As measured, NaCl (representative value) is found to have a Debye temperature of 281 K.